Values from experiment

When Fe (P63/mmc, ε (hcp), Vinet EOS fit, high-pressure phase extrapolated to zero pressure, 300 K) is measured, the bulk modulus is 160.2 GPa.